Laboratory data

| formula | Young's modulus [GPa], lab-measured |
|---|---|
| Tb (polycrystal, 298 K) | 57.2 |
| Si3N4 (amorphous, film, LPCVD film, deposited at 790 C, tensile stress 1 GPa) | 290 |
| FeAl (Pm-3m, B2) | 263 |
| B4C (rhombohedral) | 480 |